Values from experiment

formula	vacancy formation energy (experimental) [eV]
Ag (approximate value)	1.2
Al (monovacancy enthalpy, suggested value)	0.66
Cd (hexagonal, for Cd)	0.42
Al (for Al)	0.67